compound & method & electron mobility [cm²/(V s)] \\
\hline
InP (film, 6.1e+18 carriers per cm³, Se-doped n-type LPE layer, Hall, 77 K) & experiment & 1545 \\
CuGaSe2 (I-42d, chalcopyrite) & experiment & 24 \\
Al0.08Ga0.92N (film, undoped, 1.3 um epitaxial layer on 6H-SiC, Hall, 77 K) & experiment & 258 \\
ZnO (film, 7.5e+20 carriers per cm³, heavily Ga-doped, RF sputtered on quartz) & experiment & 8.7 \\
CdTe (intrinsic, nominal value, 298 K) & experiment & 1050 \\
CdO (Fm-3m, halite, 298 K) & experiment & 120 \\
Si (high-purity, lattice mobility, drift, 300 K) & experiment & 1350 \\
GaAs (film, 1.5e+15 carriers per cm³, n-type epitaxial layer, 3 kG, carrier density at 300 K, Hall, 77 K) & experiment & 57000 \\
SiO2 (amorphous, film, approximate value, thermally grown oxide on silicon) & experiment & 20 \\
CdTe (F-43m, sphalerite, 77 K) & experiment & 3000 \\
ZnO (P63mc, wurtzite, n-type, grown by chemical vapour transport, Hall, 298 K) & experiment & 205 \\
ZnSe (film, 1.1e+15 carriers per cm³, n-type, grown by MBE, 298 K) & experiment & 550 \\
SiC (P63mc, film, 1e+18 carriers per cm³, 4H, n-type, N-doped epilayer, Hall) & experiment & 205 \\
Ge0.07GaN (P63mc, film, 3.2e+15 carriers per cm³, wurtzite, n-type, sputtered at 90 W, N-deficient, Hall) & experiment & 25 \\
GaP (F-43m, 1e+18 carriers per cm³, zincblende) & experiment & 100 \\
ZnS (zincblende, wurtzite, high purity, 300 K) & experiment & 180 \\
PbS (maximum value, Hall, 300 K) & experiment & 610 \\
In0.83Ga0.17As0.38P0.62 (film, 4e+16 carriers per cm³, undoped n-type LPE layer, nominal composition, Hall, 300 K) & experiment & 1634 \\
Si (donor doping 1e16 cm-3) & experiment & 1200 \\
InP (film, 1.1e+14 carriers per cm³, vapour-phase epitaxy, 300 K) & experiment & 6000 \\
InP (film, 2e+15 carriers per cm³, n-type epitaxial layer, carriers = net donor density, Hall, 300 K) & experiment & 5350 \\
SnS2 (P-3m1, trigonal) & experiment & 50 \\
ZnO (film, 4.3e+20 carriers per cm³, Al-doped, sputtered at 25 W, Hall, 298 K) & experiment & 9.33 \\
Cu (approximate value, 300 K) & experiment & 35 \\